Measurements on Nd2S3 (orthorhombic) yield a density of 5.49 g/cm³.
Measurements on W2B (tetragonal, theoretical density) yield a density of 17.09 g/cm³.
By experiment, one obtains for LaF3 (P-3c1, hexagonal) a density of 5.94 g/cm³.
By experiment, one obtains for Ba(SCN)2(H2O)3 (298 K) a density of 2.286 g/cm³.
By experiment, one obtains for RhBi4 (powder, annealed at 250 C, 293 K) a density of 11.02 g/cm³.
By experiment, one obtains for Ca2ThSi8O20 (I422, ekanite, calculated from X-ray cell) a density of 3.36 g/cm³.
By experiment, one obtains for CuBr2 (298 K) a density of 4.72 g/cm³.
By experiment, one obtains for TiNi (shape-memory alloy) a density of 6.5 g/cm³.
Measurements on MoC yield a density of 8.88 g/cm³.
Measurements on ZnV2O4 (Fd-3m, spinel) yield a density of 5.16 g/cm³.
By experiment, one obtains for NaAlSiO4 (nepheline, hexagonal) a density of 2.619 g/cm³.
Measurements on KAlSi3O8 (orthoclase, yellow variety, contains iron) yield a density of 2.56 g/cm³.
Measurements on KMg3(AlSi3O10)(OH)2 (phlogopite) yield a density of 2.86 g/cm³.
By experiment, one obtains for Pb2As2S5 (P21/m, dufrenoysite, calculated from cell) a density of 5.61 g/cm³.
By experiment, one obtains for Be3SiO4(OH)2(H2O) (beryllite, measured on fibrous mineral aggregate) a density of 2.196 g/cm³.
By experiment, one obtains for Zr (293 K) a density of 6.507 g/cm³.
By experiment, one obtains for CuInGeS4 (tetragonal, directly measured density) a density of 4.02 g/cm³.
Measurements on SiC (F-43m, β, CVD, 298 K) yield a density of 3.2 g/cm³.
Measurements on Mg2Si (Fm-3m) yield a density of 1.95 g/cm³.
By experiment, one obtains for Nb (cubic, 298 K) a density of 8.57 g/cm³.
By experiment, one obtains for ZnS (F-43m, sphalerite, specific gravity of mineral) a density of 4 g/cm³.
Measurements on CaCuSi4O10 (P4/ncc, cuprorivaite, calculated from cell) yield a density of 3.09 g/cm³.
By experiment, one obtains for Ag2O3 a density of 7.084 g/cm³.
By experiment, one obtains for AgErTe2 (tetragonal, AgGdTe2 type) a density of 7.6 g/cm³.
By experiment, one obtains for SiC (F-43m, β, whisker) a density of 3.15 g/cm³.
By experiment, one obtains for LuB4 a density of 7.52 g/cm³.
By experiment, one obtains for Al2O3 (hexagonal) a density of 3.95 g/cm³.
Measurements on MgO (Fm-3m, periclase) yield a density of 3.584 g/cm³.
Measurements on Au (initial density of shock-compression sample) yield a density of 19.24 g/cm³.
By experiment, one obtains for ZnCO3 (R-3c, smithsonite) a density of 4.431 g/cm³.
Measurements on Mn0.44Ti0.51O (Fd-3m, spinel type, pycnometric, includes lattice vacancies) yield a density of 4.77 g/cm³.
By experiment, one obtains for MgCO3(H2O)3 (Pmmm, orthorhombic) a density of 1.808 g/cm³.